As measured, KIO4 (at 589 nm, along c, 298 K) is found to have a refractive index of 1.6479.
As measured, CdS (at 600 nm, hexagonal, in the basal plane) is found to have a refractive index of 2.483.
As measured, TiO2 (Pbca, at 535 nm, brookite, least principal value) is found to have a refractive index of 2.6265.
SnS (orthorhombic, infrared, extrapolated to zero wavelength, excluding lattice and free-carrier parts) was studied experimentally, and its refractive index equals 3.6.
CsK2Sb (at 405 nm) was studied experimentally, and its refractive index equals 2.34.
As measured, CoCe(NO3)6(H2O)8 (at 589 nm, greatest principal value) is found to have a refractive index of 1.6.
As measured, As2Se3 (amorphous, at 12000 nm) is found to have a refractive index of 2.7626.
BiVO4 (at 671 nm, pucherite, orthorhombic, lithium line, greatest principal value) was studied experimentally, and its refractive index equals 2.51.
As measured, Ca4Al6Si6O24(CO3) (at 589 nm, meionite, in the basal plane, 298 K) is found to have a refractive index of 1.597.
Al2Si2O5(OH)4(H2O)2 (at 589 nm, halloysite) was studied experimentally, and its refractive index equals 1.49.
CaSO4(H2O)0.5 (at 589 nm, β-hemihydrate, varies with preparation method, greatest principal value) was studied experimentally, and its refractive index equals 1.556.
Ag (film, at 220 nm, evaporated) was studied experimentally, and its refractive index equals 1.32.
As measured, CdS (below the absorption edge) is found to have a refractive index of 2.3.
SiO2 (at 589 nm, quartz (citrine)) was studied experimentally, and its refractive index equals 1.55.
Cu (at 633 nm) was studied experimentally, and its refractive index equals 0.2487.
As measured, ZnCO3 (at 589 nm, smithsonite, along c) is found to have a refractive index of 1.625.
MgSO4(H2O)5 (P-1, at 589 nm, pentahydrite, greatest principal value) was studied experimentally, and its refractive index equals 1.493.
Cu (film, at 1000 nm) was studied experimentally, and its refractive index equals 0.197.
As measured, SiO2 (amorphous, film, at 1600 nm) is found to have a refractive index of 1.445.
As measured, AlF3 (film, at 200 nm, ion beam sputtered) is found to have a refractive index of 1.5.
As measured, Ca3V10O28(H2O)17 (C2, at 589 nm, pascoite, greatest principal value) is found to have a refractive index of 1.825.
CaSO4(H2O)2 (at 589 nm, gypsum, middle principal value, 378 K) was studied experimentally, and its refractive index equals 1.519.
KAl4(OH)4(AsO4)3(H2O)6 (at 589 nm) was studied experimentally, and its refractive index equals 1.565.
AuInTe2 (I-42d, film, at 650 nm, chalcopyrite) was studied experimentally, and its refractive index equals 3.3.
As measured, Cu2Al2(OH)4(AsO4)2(H2O) (at 589 nm, greatest principal value) is found to have a refractive index of 1.796.
Cu2(OH)AsO4 (P21/c, at 589 nm, olivenite, greatest principal value) was studied experimentally, and its refractive index equals 1.863.
As measured, BaB2O4 (β, typical value, along c) is found to have a refractive index of 1.55.
SrSO4 (at 589 nm, celestite, least principal value) was studied experimentally, and its refractive index equals 1.6215.
As measured, MnS (at 589 nm, cubic) is found to have a refractive index of 2.67.
As measured, ZrSiO4 (I41/amd, at 589 nm, zircon, in the basal plane) is found to have a refractive index of 1.933.
ZnS (at 440 nm) was studied experimentally, and its refractive index equals 2.49.
As measured, CaF2 (Fm-3m, at 794.8 nm, fluorite, relative to air, 288 K) is found to have a refractive index of 1.4306.